According to lab measurements, Gd (P63/mmc, α, hcp, 298 K) has a heat capacity of 37.06 J/(mol K). According to lab measurements, Ag3SbS3 (pyrargyrite) has a heat capacity of 171 J/(mol K). According to lab measurements, Pb (mean over temperature range, 293 to 373 K) has a heat capacity of 26.9 J/(mol K). In the laboratory, BaCO3 (298 K) shows a heat capacity of 85.4 J/(mol K). According to lab measurements, HfB2 (298 K) has a heat capacity of 49.45 J/(mol K). According to lab measurements, SnO2 (tetragonal, 298 K) has a heat capacity of 52.59 J/(mol K). In the laboratory, W (mean value, about room temperature to 100 C) shows a heat capacity of 25.4 J/(mol K). According to lab measurements, FeCr2O4 (298 K) has a heat capacity of 133.7 J/(mol K).